Laboratory data

By experiment, one obtains for Mg a linear thermal expansion coefficient of 24 10⁻⁶/K.
Measurements on Al6Si2O13 (mullite, along b) yield a linear thermal expansion coefficient of 7 10⁻⁶/K.
Measurements on CaTiO3 (mean) yield a linear thermal expansion coefficient of 14 10⁻⁶/K.
Measurements on UO2 (fcc, 298 K) yield a linear thermal expansion coefficient of 9.8 10⁻⁶/K.